Measured properties

| formula | melting point [°C], experimental |
|---|---|
| Cs2O2 | 590 |
| S (S8) | 119 |
| SO3 (β) | 29.7 |
| Ni(VO3)2 | 790 |
| K2S2O7 | 419 |
| InAs | 947 |
| LaGe | 1350 |
| TaC (cubic (A1)) | 3780 |
| S (yellow) | 119 |
| NaNO3 (trigonal) | 308 |
| IrSb3 (Im-3, skutterudite) | 1141 |
| CdSiO3 (orthorhombic) | 1240 |